Experimental results

| formula | transverse speed of sound [m/s], lab-measured |
|---|---|
| UPt3 (hexagonal, polarised along a, along 45 deg to c in b-c plane) | 1753 |
| In (tetragonal, polarized [1-10]; from elastic constants, along [110]) | 603 |
| K0.8Na0.2NbO3 (orthorhombic, poled along [001]C, multidomain, gives c44E, along [001], 298 K) | 4210 |
| LiNbO3 (along a) | 4800 |
| Au (approximate typical value, 298 K) | 1200 |
| CdS (hexagonal, class 6mm, piezoelectrically stiffened shear mode v4D) | 1800 |
| Fe (polycrystal, electrolytic) | 3240 |
| ZnO (ceramic, microwave sintered, extrapolated to zero porosity) | 2835 |
| Zn (rolled) | 2440 |
| SiO2 (quartz, slow shear mode, along a) | 3310 |
| Cu (isotropic, derived from tabulated elastic moduli) | 2323 |
| PbSe (Fm-3m, rock salt, along [100], 300 K) | 1415 |